Experimental results

Measurements on ThP0.96 (Fm-3m, NaCl type, P-rich phase boundary at 1000 C) yield a unit cell of a = 5.84 Å.
Measurements on Mn (β, cubic, 298 K) yield a unit cell of a = 6.315 Å.